Laboratory data

- Cu5Sn2S7 (monoclinic): unit cell (measured) a = 12.06 Å, b = 5.41 Å
- Li (Im-3m, bcc, 298 K): unit cell (measured) a = 3.51 Å
- CdNd2S4 (I-43d, Th3P4 type): unit cell (measured) a = 8.64 Å
- Nd0.33NbO3 (orthorhombic perovskite): unit cell (measured) a = 3.9 Å, b = 3.91 Å, c = 7.76 Å
- SmBe13 (Fm-3c, NaZn13 type): unit cell (measured) a = 10.28 Å
- MnCa2(AsO4)2(H2O)2 (brandtite): unit cell (measured) c = 5.65 Å
- Pu (δ′, body-centred tetragonal, 723 K): unit cell (measured) a = 3.33 Å, c = 4.46 Å
- AuTeI (monoclinic): unit cell (measured) a = 7.25 Å, b = 7.62 Å, c = 7.31 Å